Measured properties

[measured] Nd (cubic): heat of fusion = 7.14 kJ/mol
[measured] AgCN (trigonal): heat of fusion = 11.72 kJ/mol
[measured] Li4SiO4: heat of fusion = 31.09 kJ/mol
[measured] Cl2 (solid): heat of fusion = 6.7 kJ/mol